Values from experiment

Q: What static permittivity has been measured for Si (low-frequency)?
A: 12.

Q: What static permittivity has been measured for HoTiTaO6 (ceramic, at microwave frequency)?
A: 23.

Task: give the experimental result for Si (approximate, high-resistivity silicon).
Answer: static permittivity 12

Task: give the experimental result for SnSe (along c, 298 K).
Answer: static permittivity 42

Q: What static permittivity has been measured for CdS?
A: 8.6.

Q: What static permittivity has been measured for LiTaO3 (along c, 80 K)?
A: 34.

Task: give the experimental result for CdS (hexagonal, along c, 298 K).
Answer: static permittivity 10

Q: What static permittivity has been measured for BaDy0.5Nb0.5O3 (ceramic, microwave frequency)?
A: 39.

Q: What static permittivity has been measured for RbHSO4 (component 33, at 100 kHz, along c, 298 K)?
A: 10.

Task: give the experimental result for Zn0.4Al2.4O4 (ceramic, spinel, at microwave frequency).
Answer: static permittivity 8.2

Q: What static permittivity has been measured for CdTe (F-43m, zincblende)?
A: 10.

Task: give the experimental result for NH4H2AsO4 (tetragonal, along c, 298 K).
Answer: static permittivity 12

Task: give the experimental result for PbZr0.45Ti0.55O3 (ceramic, poled, along poling axis, along c).
Answer: static permittivity 450

Q: What static permittivity has been measured for CaCO3 (R-3c, calcite, at high radio frequency, in the basal plane)?
A: 8.6.

Q: What static permittivity has been measured for LiNbO3 (clamped, along a)?
A: 44.

Q: What static permittivity has been measured for CdS (low frequency)?
A: 9.4.